Laboratory data

Experiment gives LiGdS2 (Fm-3m, NaCl type, disordered cations) a unit cell of a = 5.53 Å. Experiment gives YBa2Cu3O6.53 (orthorhombic 123) a unit cell of a = 3.84 Å, b = 3.88 Å, c = 11.75 Å. Experiment gives ZnLu2S4 (olivine type, along b) a unit cell of b = 7.658 Å. Experiment gives BiFeO3 (R3c, trigonal) a unit cell of a = 5.588 Å, c = 13.867 Å. Experiments find that Al13Cr4Si4 (cubic F) has a unit cell of a = 10.917 Å. Experiment gives Sm2Al0.5Si2.5O3.5N3.5 (M' phase, tetragonal) a unit cell of a = 7.726 Å, c = 5.028 Å. Experiments find that Dy4.67(GeO4)3O (P63/m) has a unit cell of c = 6.808 Å. Experiment gives Cu0.777Mn0.223 (powder, α, 302 K) a unit cell of a = 3.695 Å. Experiment gives Th3Ge2 a unit cell of a = 7.96 Å, c = 4.167 Å. Experiments find that AgLa (Pm-3m, CsCl type, 298 K) has a unit cell of a = 3.78 Å. Experiments find that LaNi5 (powder, minority phase in La-Mg-Ni alloy) has a unit cell of c = 3.986 Å. Experiment gives SrAl3PO4SO4(OH)6 (R-3m, svanbergite, natural mineral, some Ca) a unit cell of a = 6.99 Å. Experiment gives K2Cu2GeS4 (monoclinic) a unit cell of a = 7.063 Å, b = 5.435 Å, c = 11.037 Å. Experiments find that PuH2.51 (fcc) has a unit cell of a = 5.342 Å. Experiment gives Gd4I5Si a unit cell of a = 18.918 Å, b = 4.197 Å, c = 8.71 Å. Experiments find that TaSe2 (3R) has a unit cell of c = 19.177 Å.